Experimental results

GaP (F-43m, 2e+16 carriers per cm³, zincblende, epitaxially grown, 85 K) by measurement -> electron mobility 2100 cm²/(V s)